[experimental] Ca3Mn4(OH)6(H2O)3(PO4)4 (robertsite): monoclinic angle β = 96 °